Reported measurements

formula	thermal conductivity (measured) [W/(m K)]
Zn (at STP)	115
NaBi(MoO4)2 (I41/a, scheelite type)	3
Al73Mn27 (T-phase, 298 K)	2.69
W (200 K)	185
Si (Fd-3m, 500 K)	73.6
C (Fd-3m, diamond, type IIa, 400 K)	1500
AlN (ceramic, commercial sintered grade)	170
Al (polycrystal, commercial purity, 99.5% Al)	220